Reported measurements

Al0.2In0.8P (film, heavy hole, strained multiple quantum well, with InP) | experimental | size of the valence band offset 85 meV